WC (typical value) by measurement -> Knoop hardness 1800 kgf/mm²
Be (film, deposited at 625-685 C, 298 K) by measurement -> Knoop hardness 168 kgf/mm²
SiC ((0001) face, hexagonal, along [11-20]) by measurement -> Knoop hardness 2900 kgf/mm²
OsSbTe (300 K) by measurement -> Knoop hardness 196 kgf/mm²
SiO2 (100 g load, normal to optical axis, in the basal plane) by measurement -> Knoop hardness 790 kgf/mm²
GaSb by measurement -> Knoop hardness 469 kgf/mm²
Al by measurement -> Knoop hardness 32 kgf/mm²
Si3N4 (0.1 kgf load) by measurement -> Knoop hardness 1500 kgf/mm²
B4C (100 g load, mean of 2580-3940) by measurement -> Knoop hardness 3060 kgf/mm²
SiC (green crystal, 100 g load) by measurement -> Knoop hardness 2875 kgf/mm²
Ta by measurement -> Knoop hardness 120 kgf/mm²
ThO2 (thorianite, 1923 K) by measurement -> Knoop hardness 70 kgf/mm²